Experimental results

[experimental] GaAs (n-type, NH4OH:H2O cleaned, as-deposited contact, with Mn): Schottky barrier for electrons = 0.77 eV
[experimental] Si (n-type, with TiSi2): Schottky barrier for electrons = 0.52 eV
[experimental] SiC (P63mc, (0001) face, 4H, laterally homogeneous, image-force corrected, with Ti): Schottky barrier for electrons = 1.26 eV
[experimental] SiC (film, 6H, low-doped epitaxial layer, with Ni2Si): Schottky barrier for electrons = 1.3 eV
[experimental] Si ((111) face, n-type, epitaxial type B, 7-fold interface, with NiSi2): Schottky barrier for electrons = 0.79 eV
[experimental] Si (n-type, with IrSi3): Schottky barrier for electrons = 0.94 eV
[experimental] Si (n-type, highest reported value, with NiSi2): Schottky barrier for electrons = 0.66 eV
[experimental] Si (n-type Si, contact is silicide formed by reaction of the metal, with Nb): Schottky barrier for electrons = 0.59 eV